{"formula": "InSe (R3m, for In-In)", "source": "measured", "bond length [Å]": 2.82}
{"formula": "Co(NH3)6Cl3 (for Co-N)", "source": "measured", "bond length [Å]": 1.963}
{"formula": "TiS (hP4, shortest Ti-Ti distance, for Ti-Ti)", "source": "measured", "bond length [Å]": 3.21}
{"formula": "GeO2 (six-coordinate octahedral Ge, for Ge-O)", "source": "measured", "bond length [Å]": 1.88}
{"formula": "NbO2 (I41/a, low-temperature tetragonal (distorted rutile), Nb(2)-O(4'), for Nb-O)", "source": "measured", "bond length [Å]": 2.03}
{"formula": "CsH (fcc, for Cs-H)", "source": "measured", "bond length [Å]": 3.195}
{"formula": "PtBi2 (Pa-3, h1, pyrite type, for Pt-Bi, 298 K)", "source": "measured", "bond length [Å]": 2.771}
{"formula": "As2O3 (claudetite, mean of 3 bonds, second As site, for As-O)", "source": "measured", "bond length [Å]": 1.794}
{"formula": "DyP (Fm-3m, NaCl type (B1), for Dy-P)", "source": "measured", "bond length [Å]": 2.822}
{"formula": "Ba5Ta4O15 (P-3m1, shortest of several Ta-O distances, for Ta-O)", "source": "measured", "bond length [Å]": 1.86}
{"formula": "RhSb3 (Im-3, skutterudite, longer side of pnicogen rectangle, for Sb-Sb)", "source": "measured", "bond length [Å]": 2.917}
{"formula": "CuV2O6(H2O)2 (P2/c, shortest V-O, V-O(4), for V-O)", "source": "measured", "bond length [Å]": 1.607}
{"formula": "Na2O (for Na-O)", "source": "measured", "bond length [Å]": 2.4}
{"formula": "Ga3Cl7 (mean terminal bond in M2X7 anion, for Ga-Cl)", "source": "measured", "bond length [Å]": 2.14}
{"formula": "Tl4S3 (Tl(III)-S within tetrahedral chains, for Tl-S)", "source": "measured", "bond length [Å]": 2.54}
{"formula": "Cs2KMnF6 (equatorial, Jahn-Teller elongated octahedron, for Mn-F)", "source": "measured", "bond length [Å]": 1.92}
{"formula": "Mg2SiO4 (Pnma, olivine, M1 site, mean of six, for Mg-O)", "source": "measured", "bond length [Å]": 2.094}
{"formula": "ZnSO4 (Pnma, CuSO4 type, mean of six in MeO6 octahedron, for Zn-O)", "source": "measured", "bond length [Å]": 2.14}
{"formula": "K(HSO4)(H2SO4) (mean S-OH, protonated O, H2SO4 tetrahedra, for S-O)", "source": "measured", "bond length [Å]": 1.517}
{"formula": "CdTe (for Cd-Te)", "source": "measured", "bond length [Å]": 2.79}
{"formula": "Xe (solid, for Xe-Xe)", "source": "measured", "bond length [Å]": 4.37}
{"formula": "PdPS (Pbcn, PdPS type, for P-P)", "source": "measured", "bond length [Å]": 2.206}
{"formula": "Ga2O3 (β, octahedral Ga site, for Ga-O)", "source": "measured", "bond length [Å]": 2}
{"formula": "Fe (Im-3m, α (bcc), for Fe-Fe)", "source": "measured", "bond length [Å]": 2.49}